{"formula": "PbS (band edge, L valley, T <= 8 K, transverse)", "source": "lab-measured", "electron mass [m_e]": 0.08}